{"formula": "Sm (M5, for Sm)", "source": "lab-measured", "core-level binding energy [eV]": 1081}
{"formula": "Mn (L1, for Mn)", "source": "lab-measured", "core-level binding energy [eV]": 769}
{"formula": "MgO (2p, relative to Fermi level of Mg metal, for Mg)", "source": "lab-measured", "core-level binding energy [eV]": 51.6}
{"formula": "Se (2p1/2, for Se)", "source": "lab-measured", "core-level binding energy [eV]": 1474.3}
{"formula": "Ti0.905V0.095 (α, 2p3/2, oxide layer removed, for Ti)", "source": "lab-measured", "core-level binding energy [eV]": 454.1}
{"formula": "Zr (3d5/2, for Zr)", "source": "lab-measured", "core-level binding energy [eV]": 179}
{"formula": "Bi2O3 (1s, surface oxide on Cu3BiS3, after cleaning, for O)", "source": "lab-measured", "core-level binding energy [eV]": 529.63}
{"formula": "MoO3 (1s, referenced to adventitious C 1s at 284.9 eV, for O)", "source": "lab-measured", "core-level binding energy [eV]": 530.4}
{"formula": "CaO (2p3/2, referenced to adventitious C 1s at 284.9 eV, for Ca)", "source": "lab-measured", "core-level binding energy [eV]": 347.5}
{"formula": "RuO3 (O 1s, average of database entries, for O)", "source": "lab-measured", "core-level binding energy [eV]": 530.7}
{"formula": "B4C (B 1s, relative to Fermi level, for B)", "source": "lab-measured", "core-level binding energy [eV]": 186.1}
{"formula": "Ti (L2, for Ti)", "source": "lab-measured", "core-level binding energy [eV]": 461}
{"formula": "Pt (5s1/2, for Pt)", "source": "lab-measured", "core-level binding energy [eV]": 102}
{"formula": "LiFePO4 (Pnma, powder, olivine, Li 1s, carbon-coated, C 1s reference 284.8 eV, for Li)", "source": "lab-measured", "core-level binding energy [eV]": 55.1}
{"formula": "Bi2MoO6 (powder, orthorhombic, 3d3/2, Mo6+ component, oxygen-deficient sample, C 1s at 284.8 eV, for Mo)", "source": "lab-measured", "core-level binding energy [eV]": 235.54}
{"formula": "Mg3(VO4)2 (powder, O 1s, for O)", "source": "lab-measured", "core-level binding energy [eV]": 530}
{"formula": "Al (2p1/2, for Al)", "source": "lab-measured", "core-level binding energy [eV]": 73}
{"formula": "Na2PdCl4 (3d5/2, for Pd)", "source": "lab-measured", "core-level binding energy [eV]": 338}
{"formula": "LaFe0.57Co0.38Pd0.05O3 (perovskite, Pd 3d5/2, calcined at 800 °C, for Pd)", "source": "lab-measured", "core-level binding energy [eV]": 337}
{"formula": "In0.44Sn0.03O0.53 (film, O 1s, shoulder component from O bound to Sn, sputter-cleaned, for O)", "source": "lab-measured", "core-level binding energy [eV]": 531}
{"formula": "CaO (2p3/2, C 1s set at 284.9 eV, for Ca)", "source": "lab-measured", "core-level binding energy [eV]": 347.5}
{"formula": "In2O3 (1s, referenced to C 1s at 285.0 eV, for O)", "source": "lab-measured", "core-level binding energy [eV]": 530}
{"formula": "Co3O4 (film, spinel, 2p1/2, for Co)", "source": "lab-measured", "core-level binding energy [eV]": 795.1}
{"formula": "Fe (3p, for Fe)", "source": "lab-measured", "core-level binding energy [eV]": 52.6}
{"formula": "KBr (3p1/2, for Br)", "source": "lab-measured", "core-level binding energy [eV]": 190}
{"formula": "Gd (3d5/2, for Gd)", "source": "lab-measured", "core-level binding energy [eV]": 1189.6}
{"formula": "Au (4s, for Au)", "source": "lab-measured", "core-level binding energy [eV]": 763}
{"formula": "Lu (3p1/2, for Lu)", "source": "lab-measured", "core-level binding energy [eV]": 2264}
{"formula": "HfO2 (film, 1s, lattice oxygen (O-Hf) component, 800 sccm oxygen flow, for O)", "source": "lab-measured", "core-level binding energy [eV]": 530.33}
{"formula": "ZnO (film, 2p3/2, for Zn)", "source": "lab-measured", "core-level binding energy [eV]": 1022}
{"formula": "Os (4f7/2, for Os)", "source": "lab-measured", "core-level binding energy [eV]": 50.69}
{"formula": "FeCO3 (film, 1s, carbonate, in mixed corrosion layer on steel, for C, 298 K)", "source": "lab-measured", "core-level binding energy [eV]": 289.8}